Laboratory data

Si (for P, 1373 K) by measurement -> diffusion coefficient 2e-13 cm²/s
Cu (polycrystal, for Zn, 1220 K) by measurement -> diffusion coefficient 2.27e-09 cm²/s
Ge (for He, 1100 K) by measurement -> diffusion coefficient 4e-06 cm²/s
SiO2 (amorphous, film, for B, 1373 K) by measurement -> diffusion coefficient 5e-17 cm²/s
NaAlSiO4 (nepheline, for Na, 890 K) by measurement -> diffusion coefficient 4.5e-11 cm²/s
Ti0.8689Mo0.1311 (bcc, impurity diffusion, for Zr, 1473 K) by measurement -> diffusion coefficient 3.04e-09 cm²/s
Li0.9Ni0.5Mn0.2Co0.3O2 (layered, approximate, for Li, 298 K) by measurement -> diffusion coefficient 5e-10 cm²/s
Nb0.98W0.02 (polycrystal, for Zr, 2680 K) by measurement -> diffusion coefficient 3.86e-08 cm²/s
CdTe (for P, 1173 K) by measurement -> diffusion coefficient 1.2e-10 cm²/s
Co0.74Fe2.26O4 (spinel, self-diffusion, for Co, 1403 K) by measurement -> diffusion coefficient 1.9e-09 cm²/s
Cu0.954In0.046 (intrinsic diffusion coefficient, for In, 1005 K) by measurement -> diffusion coefficient 5.1e-10 cm²/s
Ti0.8547Mo0.0480Zr0.0973 (Im-3m, bcc, ternary interdiffusion, main coefficient ZrZr, Ti as solvent, for Zr, 1373 K) by measurement -> diffusion coefficient 3.82e-09 cm²/s
Ge (for B, along [111], 1123 K) by measurement -> diffusion coefficient 1.8e-16 cm²/s
Cr0.090Ni0.367Co0.543 (austenitic (fcc), ternary interdiffusion, diagonal coefficient, solvent as dependent component, for Cr, 1573 K) by measurement -> diffusion coefficient 1.23e-09 cm²/s
Na0.054WO3 (for Na) by measurement -> diffusion coefficient 2e-16 cm²/s
MoO3 (film, CVD at 200 C, precursor/O2 ratio 1/20, annealed at 400 C, for Li) by measurement -> diffusion coefficient 2.2e-13 cm²/s
Al0.893Li0.107 (effective diffusivity with trapping, 3 mass% Li, for H, 823 K) by measurement -> diffusion coefficient 9.9e-06 cm²/s
Cr2O3 (polycrystal, lattice diffusion in thermally grown oxide scale, pO2 = 10^4 Pa, for O, 1173 K) by measurement -> diffusion coefficient 1.1e-17 cm²/s
SiO2 (amorphous, film, for B, 1173 K) by measurement -> diffusion coefficient 3e-19 cm²/s
La0.65Sr0.35MnO3 (perovskite, D*, oxygen-deficient composition, for O, 1173 K) by measurement -> diffusion coefficient 4e-14 cm²/s
UO2 (effective, from in-pile release analysis, for I, 1042 K) by measurement -> diffusion coefficient 2.7e-17 cm²/s
AgI (for Li, 578 K) by measurement -> diffusion coefficient 1.5e-05 cm²/s
Pr2NiO4 (K2NiF4 type, tracer diffusion, 0.2 bar O2, oxygen-excess, for O, 973 K) by measurement -> diffusion coefficient 1e-07 cm²/s
Ag (for Ag, 1020 K) by measurement -> diffusion coefficient 1.43e-10 cm²/s